RbAl(SO4)2(H2O)12 | measured | density 1.89 g/cm³
Rb (170 K) | measured | density 1.58 g/cm³
CaMg(AsO4)F (tilasite) | measured | density 3.77 g/cm³
Ca2Fe3(PO4)3O2(H2O)3 (C2/c, mitridatite, measured specific gravity) | measured | density 3.24 g/cm³
Ni80P20 (amorphous) | measured | density 8.13 g/cm³
NiCl2(H2O)6 (nickelbischofite) | measured | density 1.93 g/cm³
Mg6Fe(OH)13CO3(H2O)4 (brugnatellite) | measured | density 2.14 g/cm³
DyAlO3 (perovskite, from unit-cell volume) | measured | density 7.702 g/cm³
W2C (specific gravity relative to water, 298 K) | measured | density 17.2 g/cm³
KF (cubic, 298 K) | measured | density 2.5257 g/cm³
La2O2S (hexagonal, Tb-doped phosphor) | measured | density 5.73 g/cm³
P (red, specific gravity relative to water, 293 K) | measured | density 2.2 g/cm³